{"formula": "Ba(IO3)2(H2O) (monoclinic, 291 K)", "source": "experimental", "density [g/cm³]": 4.657}
{"formula": "Ir (cubic)", "source": "experimental", "density [g/cm³]": 22.7}
{"formula": "NH4HSO3 (293 K)", "source": "experimental", "density [g/cm³]": 2.03}
{"formula": "KNO2 (given as specific gravity)", "source": "experimental", "density [g/cm³]": 1.915}
{"formula": "Pt0.899Ir0.101", "source": "experimental", "density [g/cm³]": 21.56}
{"formula": "Cu (99.9+ purity)", "source": "experimental", "density [g/cm³]": 8.9}
{"formula": "Zn (given relative to water)", "source": "experimental", "density [g/cm³]": 7.13}
{"formula": "C (amorphous, film, ta-C, 80-88% sp3, hydrogen-free)", "source": "experimental", "density [g/cm³]": 3.1}
{"formula": "V0.42Ga0.58 (gamma (gamma-brass related, bcc), quenched high-temperature phase)", "source": "experimental", "density [g/cm³]": 6.77}
{"formula": "Zr(SO4)2", "source": "experimental", "density [g/cm³]": 3.71}
{"formula": "Y3Al5O12 (Ia-3d, garnet)", "source": "experimental", "density [g/cm³]": 4.552}
{"formula": "CaSO4 (anhydrite, given as specific gravity)", "source": "experimental", "density [g/cm³]": 2.9}
{"formula": "Ca3Si(SO4)2(OH)6(H2O)12 (kottenheimite, hexagonal)", "source": "experimental", "density [g/cm³]": 1.92}
{"formula": "Ce (γ, 293 K)", "source": "experimental", "density [g/cm³]": 6.77}
{"formula": "NaBePO4 (P21/c, beryllonite, measured specific gravity)", "source": "experimental", "density [g/cm³]": 2.81}
{"formula": "Ca4B4(BO4)(SiO4)3(OH)3(H2O) (polycrystal, bakerite, natural microcrystalline mineral)", "source": "experimental", "density [g/cm³]": 2.88}
{"formula": "K3Cr(CN)6 (orthorhombic)", "source": "experimental", "density [g/cm³]": 1.71}
{"formula": "CaFe3(OH)(SiO4)2 (ilvaite, natural mineral)", "source": "experimental", "density [g/cm³]": 4.1}
{"formula": "Gd2Co17 (R-3m, Th2Zn17 type, X-ray density)", "source": "experimental", "density [g/cm³]": 8.882}
{"formula": "In1.9As0.1Se3 (hexagonal)", "source": "experimental", "density [g/cm³]": 5.9}
{"formula": "Ti0.85Ta0.15 (40 wt% Ta alloy, 298 K)", "source": "experimental", "density [g/cm³]": 6.3}
{"formula": "FeSn(OH)6 (Pn-3m, natanite, X-ray density)", "source": "experimental", "density [g/cm³]": 4.035}
{"formula": "Mg3(OH)6Mg2Al(Si3AlO10)(OH)2 (clinochlore)", "source": "experimental", "density [g/cm³]": 2.6}
{"formula": "SrO", "source": "experimental", "density [g/cm³]": 5.02}